VC (cubic) by measurement -> microindentation hardness 2094 kgf/mm²
WCoB (Pnma, TiNiSi type, 50 gf load; hardness is load-dependent) by measurement -> microindentation hardness 4650 kgf/mm²
W by measurement -> microindentation hardness 350 kgf/mm²
TaC (50 gf load) by measurement -> microindentation hardness 1800 kgf/mm²
CeSi2 (load 50 g) by measurement -> microindentation hardness 540 kgf/mm²
Ca0.75Sr0.25F2 (fluorite) by measurement -> microindentation hardness 199 kgf/mm²
Pd0.563Ni0.437 (film, electrodeposited from aminochloride bath, 100 g load) by measurement -> microindentation hardness 334 kgf/mm²
FeS2 (marcasite, natural mineral, mean value) by measurement -> microindentation hardness 1113 kgf/mm²
Si3N4 (ceramic, hot pressed, about 99% dense) by measurement -> microindentation hardness 1421 kgf/mm²
Mo2N (fcc) by measurement -> microindentation hardness 1700 kgf/mm²
VB2 (P6/mmm, C32, hexagonal, 50 g load) by measurement -> microindentation hardness 2080 kgf/mm²
Cr2B by measurement -> microindentation hardness 1350 kgf/mm²
RbBr (Fm-3m, (100) face, rock-salt, bulk value) by measurement -> microindentation hardness 8 kgf/mm²
ZrO2 (film, 1373 K) by measurement -> microindentation hardness 400 kgf/mm²
TaB2 by measurement -> microindentation hardness 1700 kgf/mm²
InAs by measurement -> microindentation hardness 330 kgf/mm²
VC by measurement -> microindentation hardness 2950 kgf/mm²
MoB (α, tetragonal) by measurement -> microindentation hardness 2500 kgf/mm²
Mn0.61V0.26S (Fm-3m, α, quenched solid solution) by measurement -> microindentation hardness 340 kgf/mm²
Nb by measurement -> microindentation hardness 88 kgf/mm²
CaF2 (fluorite) by measurement -> microindentation hardness 166 kgf/mm²
Ce3Si2 by measurement -> microindentation hardness 460 kgf/mm²
Zr0.78Y0.38Pr0.06O2.22 (Fm-3m, cubic fluorite) by measurement -> microindentation hardness 1359 kgf/mm²
Cu1.6Ge1.4As1.2Se1.8 (F-43m, sphalerite) by measurement -> microindentation hardness 430 kgf/mm²
NbB2 (P6/mmm, AlB2 type) by measurement -> microindentation hardness 1700 kgf/mm²
UN (cubic) by measurement -> microindentation hardness 455 kgf/mm²
MnSe (Fm-3m, polycrystal, NaCl type) by measurement -> microindentation hardness 94 kgf/mm²
TaN (ε, hexagonal) by measurement -> microindentation hardness 1100 kgf/mm²
CuAu (ordered, 20 g load, 30 s dwell, 293 K) by measurement -> microindentation hardness 145.7 kgf/mm²
CaF2 (Fm-3m, fluorite) by measurement -> microindentation hardness 248 kgf/mm²
ZrC by measurement -> microindentation hardness 2560 kgf/mm²
Cr2B (50 g load) by measurement -> microindentation hardness 1350 kgf/mm²